Experimental results

Si ((111) face, n-type Si, type A epitaxial silicide, with NiSi2) | experimental | Schottky barrier for electrons 0.65 eV
Si ((111) face, n-type, no intentional heat treatment, interface may contain Pd2Si, with Pd) | experimental | Schottky barrier for electrons 0.74 eV
Si ((111) face, n-type, cleaved surface, with Al) | experimental | Schottky barrier for electrons 0.76 eV
GaAs (n-type; average where reported values spread, with W, 300 K) | experimental | Schottky barrier for electrons 0.8 eV
InP ((100) face, n-type, chemically etched surface, with Al, 300 K) | experimental | Schottky barrier for electrons 0.37 eV
Ge (n-type, no interlayer, with Ti) | experimental | Schottky barrier for electrons 0.53 eV
GaN (film, n-type, approximate value, with Pd) | experimental | Schottky barrier for electrons 0.9 eV
GaAs ((100) face, n-type, CE surface, with Al, 300 K) | experimental | Schottky barrier for electrons 0.71 eV
SiO2 (amorphous, film, SiO2 electron affinity taken as 0.9 eV, with Mg) | experimental | Schottky barrier for electrons 2.5 eV
InP (n-type; average where reported values spread, with Au, 300 K) | experimental | Schottky barrier for electrons 0.52 eV
GaAs (film, 1e+16 carriers per cm³, MOCVD-grown GaAs, metal deposited in UHV, with Tb) | experimental | Schottky barrier for electrons 0.75 eV
ZnSe (vacuum cleaved, with Mg, 300 K) | experimental | Schottky barrier for electrons 0.7 eV
ZnO (n-type; average where reported values spread, with Pd, 300 K) | experimental | Schottky barrier for electrons 0.68 eV
PbO (n-type, highest reported value, with Ag, 300 K) | experimental | Schottky barrier for electrons 0.95 eV
Si (n-type Si, approximate value, with ErSi2) | experimental | Schottky barrier for electrons 0.39 eV
ZnO (N2O plasma treated, ideality factor 2.0, with Pd) | experimental | Schottky barrier for electrons 0.6 eV
GaN (Sn-doped In2O3 (ITO) contact, deposited at 3 sccm oxygen, ideality factor 1.87, with In2O3, 298 K) | experimental | Schottky barrier for electrons 0.77 eV
Si (n-type Si, with Ir2Si3) | experimental | Schottky barrier for electrons 0.85 eV
Ge (n-type, vacuum-cleaved surface, with Al, 300 K) | experimental | Schottky barrier for electrons 0.48 eV
GaAs (before heat treatment, ideality factor 1.01, with Ni) | experimental | Schottky barrier for electrons 0.86 eV
Si ((100) face, n-type, with Pd2Si) | experimental | Schottky barrier for electrons 0.74 eV
SiC (film, 4H, n-type epilayer grown at C/Si = 1.1, ideality factor 1.010, with Ni, 298 K) | experimental | Schottky barrier for electrons 1.6 eV
SiC (P63mc, (0001) face, 6H, n-type, Si face, with Ni, 300 K) | experimental | Schottky barrier for electrons 1.3 eV
GaSb (n-type, highest reported value, with Ag, 300 K) | experimental | Schottky barrier for electrons 0.45 eV